Measured properties

composition, source, thermal conductivity [W/(m K)]
LaF3 (197 K), measured, 5
"MnBr2(H2O)4 (perpendicular to bc plane, along a*, 1.694 K)", measured, 0.031
"Pb0.99In0.01Te (film, 3e+18 carriers per cm³, lattice part, n-type polycrystalline film on polyimide, 300 K)", measured, 1.4
TaSi2 (298 K), measured, 22
"Ti (polycrystal, commercially pure, ASTM grade 4, 698 K)", measured, 17
"Cu (Fm-3m, fcc)", measured, 400
"H2O (ice, 273 K)", measured, 2.2
Pu (194 K), measured, 4.6
"Ag (99.9% purity, 273 to 373 K)", measured, 429
"ZrSiO4 (zircon, 1273 K)", measured, 4
"MgO (ceramic, 293 K)", measured, 41
"Bi2Te3 (n-type, n(77 K) = 3e17 cm-3, 150 K)", measured, 3.5